## BaMnS2 (SrZnO2 type)
Measured results
unit cell: c = 14 Å

## HCN (orthorhombic, 153 K)
Measured results
unit cell: a = 4.13 Å, b = 4.85 Å, c = 4.34 Å